Reported measurements

Q: What cohesive energy has been measured for Cu (standard sublimation enthalpy)?
A: 340 kJ/mol.

Q: What cohesive energy has been measured for In (sublimation enthalpy to atoms)?
A: 243 kJ/mol.

Task: give the experimental result for Hf (atomisation enthalpy at 298 K, 298 K).
Answer: cohesive energy 619 kJ/mol

Q: What cohesive energy has been measured for Co (enthalpy of atomisation at 298 K, 298 K)?
A: 425 kJ/mol.

Q: What cohesive energy has been measured for Nd (enthalpy of atomisation at 298 K, 298 K)?
A: 321 kJ/mol.

Task: give the experimental result for Li (atomisation enthalpy at 298 K, 298 K).
Answer: cohesive energy 159.3 kJ/mol

Q: What cohesive energy has been measured for Co (enthalpy of atomization at 298 K, 298 K)?
A: 424.7 kJ/mol.

Q: What cohesive energy has been measured for PbO2 (standard enthalpy of atomisation at 298 K, 298 K)?
A: 970.7 kJ/mol.